Reported measurements

In the laboratory, BaFeF5 (congruent) shows a melting point of 825 °C. In the laboratory, Cs2BaBr4 shows a melting point of 588 °C. In the laboratory, Cu (>99.9% purity) shows a melting point of 1082 °C. In the laboratory, NbB (δ, orthorhombic) shows a melting point of 2917 °C. According to lab measurements, Pd4Be3 (incongruent) has a melting point of 1200 °C. According to lab measurements, Nb6Sn5 (beta-Ti6Sn5 type, incongruent, peritectic) has a melting point of 920 °C. In the laboratory, PF5 (triple point) shows a melting point of -93.8 °C. In the laboratory, Bi2Te3 (hexagonal) shows a melting point of 588.5 °C. In the laboratory, GaSe (from phase diagram) shows a melting point of 938 °C. According to lab measurements, USb2 (incongruent, peritectic decomposition) has a melting point of 1355 °C. In the laboratory, Ta2O5 shows a melting point of 1882 °C. In the laboratory, Pd2Si (congruent) shows a melting point of 1398 °C. In the laboratory, VSi2 (congruent) shows a melting point of 1680 °C. According to lab measurements, RbSn2Cl5 has a melting point of 223 °C. In the laboratory, XeF6 (solid) shows a melting point of 47.7 °C. In the laboratory, Cs2SnP2Se6 (monoclinic, congruent) shows a melting point of 573 °C.